{"formula": "Co (hexagonal, 298 K)", "source": "lab-measured", "elastic constant C13 [GPa]": 102}
{"formula": "Cr2O3 (eskolaite, 298 K)", "source": "lab-measured", "elastic constant C13 [GPa]": 175}
{"formula": "Li2B4O7 (tetragonal)", "source": "lab-measured", "elastic constant C13 [GPa]": 30}
{"formula": "CaMgSi2O6 (diopside)", "source": "lab-measured", "elastic constant C13 [GPa]": 81}